compound	hole mobility (lab-measured) [cm²/(V s)]
GaSb (300 K)	700
Zn (293 K)	17
Cu1.93S (7e+20 carriers per cm³, Hall, 298 K)	5
CdTe (maximum value)	100